Laboratory data

When PbSO4 (at 589 nm, anglesite, natural gem crystal) is measured, the birefringence is 0.017.

Researchers measured Mg6Cr2(OH)16CO3(H2O)4 (at 589 nm, stichtite) and found that its birefringence is 0.025.

Researchers measured NaAlSi2O6(H2O) (at 589 nm, analcite, anomalous, natural sample) and found that its birefringence is 0.0027.

When TeO2 (at 589 nm, paratellurite) is measured, the birefringence is 0.16.

Researchers measured CaTiSiO5 (sphene, representative value for natural mineral) and found that its birefringence is 0.14.

When TeO2 (Pbca, at 671 nm, tellurite) is measured, the birefringence is 0.35.

When CaAl2Si7O18(H2O)6 (at 589 nm, heulandite) is measured, the birefringence is 0.005.

When S (at 589 nm, mineral sulfur, biaxial) is measured, the birefringence is 0.287.

Researchers measured NaCaB5O6(OH)6(H2O)5 (at 589 nm, ulexite) and found that its birefringence is 0.02.

Researchers measured Ca4YO(BO3)3 (at 532 nm) and found that its birefringence is 0.043.

Researchers measured AgGaSe2 (negative uniaxial) and found that its birefringence is 0.033.

Researchers measured Pb5(AsO4)3Cl (at 589 nm, mimetite) and found that its birefringence is 0.01.

When Rb2Zn(SeO4)2(H2O)6 (at 589 nm, monoclinic Tutton's salt) is measured, the birefringence is 0.0169.

When KMgCl3(H2O)6 (at 589 nm, carnallite) is measured, the birefringence is 0.029.

When Al2PO4(OH)3 (augelite) is measured, the birefringence is 0.017.

When MnWO4 (at 589 nm, hübnerite) is measured, the birefringence is 0.13.